Measured properties

Measurements on C0.88H0.12 (amorphous, film, a-C:H, r.f. plasma from benzene, 300 V bias, sp3/sp2 0.4) yield a microindentation hardness of 8 GPa.
By experiment, one obtains for TiN a microindentation hardness of 21.6 GPa.
By experiment, one obtains for CdTe (ceramic, nanopowder compacted at 200 C) a microindentation hardness of 1.4 GPa.
Measurements on CrSi2 (hexagonal) yield a microindentation hardness of 11 GPa.
By experiment, one obtains for ReB2 (298 K) a microindentation hardness of 30.4 GPa.
By experiment, one obtains for Ti (polycrystal, Berkovich indenter, 2 N load) a microindentation hardness of 2.1 GPa.
Measurements on NbB2 (hexagonal) yield a microindentation hardness of 26 GPa.
By experiment, one obtains for ZnSe (polycrystal) a microindentation hardness of 1.1 GPa.
By experiment, one obtains for TiO2 a microindentation hardness of 9.3 GPa.
By experiment, one obtains for Mo2C (hexagonal densely packed) a microindentation hardness of 15 GPa.
By experiment, one obtains for TiN (nanocrystalline, 40 nm grains) a microindentation hardness of 21 GPa.
Measurements on NbB yield a microindentation hardness of 21.9 GPa.